In the laboratory, GaN (hexagonal, 298 K) shows a static permittivity of 9.
According to lab measurements, Sc2O3 (50 Hz to 50 kHz, 973 K) has a static permittivity of 20.
In the laboratory, BaTiO3 (ceramic, perovskite, grain size above about 10 um, includes domain wall contribution) shows a static permittivity of 1700.
According to lab measurements, Ba0.94Ca0.06Ti0.9Sn0.1O3 (ceramic, rhombohedral-orthorhombic-tetragonal phase boundary, 298 K) has a static permittivity of 6700.
In the laboratory, InAs (table mostly at 300 K) shows a static permittivity of 14.55.
In the laboratory, C (Fd-3m, film, diamond, CVD diamond film) shows a static permittivity of 5.5.
According to lab measurements, CaBi4Ti4O15 (ceramic, bismuth layer (Aurivillius), Mn-modified, free (unclamped), 298 K) has a static permittivity of 148.
In the laboratory, H2O (P63/mmc, ice Ih, at 3000 Hz, 272 K) shows a static permittivity of 79.
In the laboratory, ZnS (F-43m, zincblende, 300 K) shows a static permittivity of 9.
In the laboratory, MgO (from infrared oscillator fit, 1950 K) shows a static permittivity of 11.19.
In the laboratory, Ba0.4Sr0.6TiO3 (film, at 1 MHz, annealed film on MgO, 300 K) shows a static permittivity of 2290.
According to lab measurements, HfO2 (film, 11 nm thin ALD film, reduced by thickness) has a static permittivity of 11.
In the laboratory, ZnS (at 35 GHz, 296 K) shows a static permittivity of 8.347.
In the laboratory, ZnO (P63mc, wurtzite, in the basal plane, 300 K) shows a static permittivity of 8.1.
In the laboratory, PbTiO3 (tetragonal, clamped, along a) shows a static permittivity of 102.
According to lab measurements, La3Ga5SiO14 (P321, langasite, average of several earlier measurements, along c) has a static permittivity of 50.51.